Values from experiment

Researchers measured Ca5(PO4)2SiO4 (at 589 nm, silicocarnotite, least principal value) and found that its refractive index is 1.632.

When ZnS (P63mc, at 589 nm, wurtzite, along c) is measured, the refractive index is 2.368.

When KClO4 (at 589 nm, orthorhombic, middle principal value, 298 K) is measured, the refractive index is 1.4724.

When CaCO3 (at 500 nm, calcite, along c) is measured, the refractive index is 1.49.

Researchers measured (NH4)4UF8 (at 589 nm, middle principal value) and found that its refractive index is 1.459.

When KH2PO4 (at 347 nm, along c, 293 K) is measured, the refractive index is 1.49.

When Ba(UO2)4(PO4)2(OH)4(H2O)8 (at 589 nm, bergenite, approximate value, middle principal value) is measured, the refractive index is 1.69.

When CaB2Si2O8 (Pnma, at 589 nm, danburite, greatest principal value) is measured, the refractive index is 1.635.

When SiO2 (amorphous, film, at 632.8 nm, CVD from SiCl2H2 + N2O at 900 C, contains Cl) is measured, the refractive index is 1.46.

When Sb (film, at 6000 nm, evaporated) is measured, the refractive index is 7.3.

Researchers measured CaWO4 (I41/a, at 589 nm, scheelite) and found that its refractive index is 1.9.

When Re (at 443 nm, along c) is measured, the refractive index is 2.89.

Researchers measured Mg2SiO4 (at 589 nm, forsterite, natural, low-iron sample, greatest principal value) and found that its refractive index is 1.6698.

Researchers measured HfO2 (P21/c, film, at 630 nm, monoclinic, sputtered 180 min, 780 nm thick) and found that its refractive index is 1.89.

When ZnS (F-43m, at 488 nm, sphalerite) is measured, the refractive index is 2.433.

Researchers measured Na2Fe2Al(PO4)3 (P21/c, at 589 nm, wyllieite, natural mineral, least principal value) and found that its refractive index is 1.688.

Researchers measured Pb3O4 (at 589 nm, minium, single value) and found that its refractive index is 2.42.

When Al2O3 (at 5000 nm, sapphire, 298 K) is measured, the refractive index is 1.6239.

When Ca2SiO4 (at 589 nm, γ (shannonite), greatest principal value) is measured, the refractive index is 1.654.

Researchers measured NaFePO4 (at 589 nm, middle principal value) and found that its refractive index is 1.695.

Researchers measured ZnS (at 2200 nm, Irtran-2) and found that its refractive index is 2.26.

When Mg0.86Fe0.14SiO3 (at 589 nm, orthopyroxene (bronzite), least principal value) is measured, the refractive index is 1.672.

When ZnS (at 540 nm, Irtran 2) is measured, the refractive index is 2.37.

When Ca2MgSi2O7 (at 589 nm, akermanite, single value for birefringent crystal) is measured, the refractive index is 1.63.